Values from experiment

Experiment gives GdMn2O5 (Gd1/Gd2 sites, scaled to assumed Mn moments of 3 and 4 muB, for Gd, 5 K) an ordered moment of 5.14 μB.
Experiment gives NdMnO3 (polycrystal, orthorhombic perovskite, ferromagnetic Nd sublattice component, for Nd, along c, 2 K) an ordered moment of 1.5 μB.
Experiment gives MnPt3 (Pt site, incompletely ordered alloy, for Pt) an ordered moment of 0.14 μB.
Experiments find that Na2NiFeF7 (for Ni, 55 K) has an ordered moment of 0.97 μB.